Band gap
- Cu₂I₂Se₆: 1.95 eV
- Cu₂ZnSnSe₄: 1.0 eV